Experiment gives Si3N4 (ceramic, sintered, approximate typical value) a linear thermal expansion coefficient of 3.2 10⁻⁶/K.
Experiment gives LiAlO2 (298 to 1273 K) a linear thermal expansion coefficient of 12.4 10⁻⁶/K.
Experiments find that ThO2 (Fm-3m, fluorite, 293 to 1623 K) has a linear thermal expansion coefficient of 9.67 10⁻⁶/K.
Experiment gives Yb (polycrystal, 3.48 K) a linear thermal expansion coefficient of 0.095 10⁻⁶/K.